Reported measurements

formula & method & magnetic order \\
\hline
GdAuGa & experiment & antiferromagnetic \\
NdAlGa (P6/mmm, AlB2 type) & experiment & antiferromagnetic \\